Values from experiment

[experimental] ThO2 (Fm-3m, fluorite): formation enthalpy = -1226 kJ/mol
[experimental] Ca12Al14O33 (298 K): formation enthalpy = -19374 kJ/mol
[experimental] Mg(ClO4)2(H2O)4 (298 K): formation enthalpy = -1836.3 kJ/mol
[experimental] ScIr (298 K): formation enthalpy = -180 kJ/mol
[experimental] Ca3Al2Si3O12 (grossular, 298 K): formation enthalpy = -6646.2 kJ/mol
[experimental] Nb2N (hexagonal): formation enthalpy = -253.3 kJ/mol
[experimental] ThO2 (298 K): formation enthalpy = -1221.7 kJ/mol
[experimental] Ca10(PO4)6F2 (298.15 K): formation enthalpy = -13744 kJ/mol